Mg7(PO4)2(OH)8 (raadeite) | measured | monoclinic angle β 96 °
Na2Mn2Fe(VO4)3 (alluaudite type) | measured | monoclinic angle β 112 °
Rb2GeSe4 | measured | monoclinic angle β 105 °
TlSb3S5 | measured | monoclinic angle β 114 °
Y2NiMnO6 (double perovskite) | measured | monoclinic angle β 90 °
Na2H2Mg5Si8O22F2 (amphibole) | measured | monoclinic angle β 103 °
KMoP2O8 | measured | monoclinic angle β 91 °
La(BO2)3 (monoclinic) | measured | monoclinic angle β 93 °
LiY(PO3)4 (298 K) | measured | monoclinic angle β 126 °
KAl2BSi3O10(OH)2 (boromuscovite-1M) | measured | monoclinic angle β 101 °
Ba2(V5O8)(PO4)4 (I1m1 setting) | measured | monoclinic angle β 103 °
F (α, below -227.6 °C) | measured | monoclinic angle β 102 °
Cu2Pb2(SeO4)(SeO3)(OH)4 (schmiederite, monoclinic) | measured | monoclinic angle β 102 °
Na2Ti4O9 | measured | monoclinic angle β 103 °
CaAl2Si3O10(H2O)3 (scolecite, F1d1 setting) | measured | monoclinic angle β 91 °
(NH4)6Zr2(OH)2(CO3)6(H2O)3 | measured | monoclinic angle β 114 °